Experimental results

compound & method & Néel temperature [K] \\
\hline
NpRh2Sn (Pnma, polycrystal, Fe3C type) & experiment & 34 \\
(Fe0.2Cr0.8)3Se4 & experiment & 230 \\
BiFeO3 (R3c, rhombohedral perovskite, G-type, approximate) & experiment & 640 \\
HoCrO3 (Pnma, Ho sublattice) & experiment & 12 \\
BaCo2(AsO4)2 (R-3) & experiment & 5.35 \\
PrNi2As2 (LT) & experiment & 11 \\
DyFeO3 (Pnma, orthorhombic perovskite, canted, weak ferromagnetism) & experiment & 645 \\
MnTiO3 (R-3, ilmenite) & experiment & 63 \\
Ba2Ni3N2 (orthorhombic, approximate, with symmetry-retaining structural distortion) & experiment & 90 \\
FeS (P63/mmc, NiAs type, approximate) & experiment & 600 \\
USb (Fm-3m, NaCl type) & experiment & 212.2 \\
Er0.9Ho0.1 & experiment & 88 \\
ErFeO3 (Er sublattice ordering) & experiment & 4.3 \\
FeF2 (P42/mnm, rutile) & experiment & 78.5 \\
FeTiNdO5 (Pbam) & experiment & 33 \\
MnAu2 (helimagnetic, weak applied field) & experiment & 365 \\